Experimental results

PbO2 (Pnma, PbCl2 type) | experimental | bulk modulus 225 GPa
CaF2 (from single-crystal elastic constants, 295.5 K) | experimental | bulk modulus 85 GPa
InAs (4-coordinated) | experimental | bulk modulus 59 GPa
RbCl (isothermal, 298 K) | experimental | bulk modulus 16 GPa